Measured properties

formula	unit cell (lab-measured)
Gd2O3 (Ia-3, C-rare earth (bixbyite), not the stable form)	a = 10.81 Å
Co0.055Cr0.064Cu0.711Fe0.064Ni0.109 (polycrystal, fcc, interdendritic phase in two-phase clad layer, local EDS composition)	a = 3.6 Å
Cs6GaSb3 (monoclinic)	a = 10.86 Å, b = 6.49 Å, c = 12.73 Å
KEuO2 (R-3m, powder, α-NaFeO2 type)	a = 3.53 Å, c = 18.58 Å
V2N (hexagonal, V-rich limit)	a = 2.84 Å, c = 4.54 Å
CaSO4(H2O)2 (gypsum, I2/a setting)	a = 5.67 Å, b = 15.2 Å, c = 6.53 Å
CuAlS2 (I-42d, chalcopyrite)	a = 5.31 Å, c = 10.42 Å
RbNd(SO4)2(H2O)4 (powder)	a = 6.63 Å, b = 18.96 Å, c = 8.74 Å
Th(AsO3)4 (α, orthorhombic)	a = 14.96 Å, b = 15.57 Å, c = 9.41 Å
NaCl (host lattice for dilute Eu2+ doping)	a = 5.64 Å
VB2 (hexagonal)	c = 3.06 Å
Na2CuInF7 (orthorhombic weberite type, Pmnb, 298 K)	a = 7.32 Å, b = 10.6 Å, c = 7.71 Å
Ce0.9Gd0.05Y0.05O1.95 (Fm-3m, fluorite)	a = 5.41 Å
Nd0.64Ca0.36MnO3 (polycrystal)	a = 5.41 Å, b = 5.46 Å, c = 7.65 Å
La2S3 (cubic)	a = 8.72 Å
Tb3Fe28.0Cr1.0H4.2 (powder)	a = 10.65 Å, b = 8.56 Å, c = 9.71 Å